Values from experiment

AgInSe2 (at 1600 nm, along c, 298 K) by measurement -> refractive index 2.7116
Hg2Br2 (β, tetragonal, along c) by measurement -> refractive index 2.98
Mg2Al4Si5O18 (at 589 nm, cordierite, middle principal value) by measurement -> refractive index 1.543
TiO2 (P42/mnm, rutile, visible, in the basal plane) by measurement -> refractive index 2.6158
CaMnFe(PO4)2(OH)(H2O)2 (Pbca, at 589 nm, wilhelmvierlingite, least principal value) by measurement -> refractive index 1.637
LiTaO3 (R3c, at 633 nm, congruent composition, in the basal plane) by measurement -> refractive index 2.179
Na4Ce(SO4)4 (at 589 nm, greatest principal value) by measurement -> refractive index 1.666
KH2PO4 (at 213.9 nm, in the basal plane, 297.85 K) by measurement -> refractive index 1.6017
Ca8H2(PO4)6(H2O)5 (at 589 nm, octacalcium phosphate, greatest principal value) by measurement -> refractive index 1.585
C (Fd-3m, at 436 nm, diamond) by measurement -> refractive index 2.4499
ZrTe2 (at 589 nm, only one index listed) by measurement -> refractive index 3.13
GaAs (at 187.8 nm, 298 K) by measurement -> refractive index 1.247
Mn7(AsO4)2(OH)8 (allactite, red light, middle principal value) by measurement -> refractive index 1.778
CaSiO3 (at 589 nm, parawollastonite (wollastonite-2M), least principal value) by measurement -> refractive index 1.618
CoSO4(H2O)7 (at 589 nm) by measurement -> refractive index 1.48
NiCO3 (R-3c, at 589 nm, calcite type, in the basal plane) by measurement -> refractive index 1.93
Te (at 10600 nm, along c) by measurement -> refractive index 6.2483
Ge (at 11000 nm) by measurement -> refractive index 4.0035
SiO2 (amorphous, film, CVD from TEOS at 700 C) by measurement -> refractive index 1.46
Na3AlF6 (film, at 248 nm) by measurement -> refractive index 1.35
SiC (at 10100 nm, hexagonal, in the basal plane) by measurement -> refractive index 0.888
Sb (at 431 nm) by measurement -> refractive index 1.16
NaNO3 (typical value, in the basal plane) by measurement -> refractive index 1.587
Al6B2O12 (at 589 nm, orthorhombic, least principal value) by measurement -> refractive index 1.586